Measured properties

Task: give the experimental result for SiC (F-43m, 3C, donor, cubic site, for N).
Answer: defect level below the conduction band 48 meV

Q: What defect level below the conduction band has been measured for GaAs (donor, Ga site, for Ge)?
A: 6.1 meV.

Task: give the experimental result for Si (donor, ground state (lowest 1S level), for Sb).
Answer: defect level below the conduction band 43 meV

Task: give the experimental result for GaP (donor, for Te).
Answer: defect level below the conduction band 93 meV

Task: give the experimental result for GaN (donor, for Si).
Answer: defect level below the conduction band 30 meV

Q: What defect level below the conduction band has been measured for Si (donor, substitutional, at liquid-helium temperature, for As)?
A: 54 meV.

Q: What defect level below the conduction band has been measured for Si (for Sb)?
A: 43 meV.

Q: What defect level below the conduction band has been measured for SiC (F-43m, film, 3C, donor, for N)?
A: 54 meV.

Task: give the experimental result for CuInSe2 (donor, approximate, In-rich material, tentative defect assignment, for In interstitial).
Answer: defect level below the conduction band 75 meV

Task: give the experimental result for Si (donor, ground state 1S (lowest valley-orbit level), for As).
Answer: defect level below the conduction band 54 meV

Q: What defect level below the conduction band has been measured for Al0.33Ga0.67As (film, apparent thermal emission activation energy, Se-doped MOVPE layer, for EL2)?
A: 1220 meV.

Q: What defect level below the conduction band has been measured for SiC (4H, donor, for N)?
A: 100 meV.

Task: give the experimental result for Ga2O3 (C2/m, film, β, donor, donor density 3.0e17 cm-3, MBE film, for Ge).
Answer: defect level below the conduction band 29 meV

Q: What defect level below the conduction band has been measured for SiC (3C, donor, ground state, C site, for N)?
A: 57 meV.

Q: What defect level below the conduction band has been measured for Si (donor, ground state ionisation energy, for As)?
A: 52 meV.

Q: What defect level below the conduction band has been measured for Ge (double donor, singly positively charged state, substitutional, for Se, 15 K)?
A: 512 meV.

Task: give the experimental result for Ga2O3 (film, β, donor, thermal activation of carrier density, homoepitaxial film on (010), for Si).
Answer: defect level below the conduction band 18 meV

Task: give the experimental result for Si (double donor, 0/+, isolated substitutional, 1s(A1) ground state, for Se).
Answer: defect level below the conduction band 307 meV

Q: What defect level below the conduction band has been measured for GaP (donor, interstitial Li, P-type (series B), low temperature, for Li)?
A: 88 meV.

Q: What defect level below the conduction band has been measured for SiC (P63mc, 4H, donor, cubic site, N_D 1.5e17 cm-3, for N)?
A: 109 meV.

Q: What defect level below the conduction band has been measured for Ge (for Bi)?
A: 12 meV.

Q: What defect level below the conduction band has been measured for GaN (shallow donor, low temperature, for Si)?
A: 30 meV.

Task: give the experimental result for Hg0.69Cd0.31Te (deep donor, approximate, for Fe, 300 K).
Answer: defect level below the conduction band 80 meV

Q: What defect level below the conduction band has been measured for CdS (donor, for Ga)?
A: 33 meV.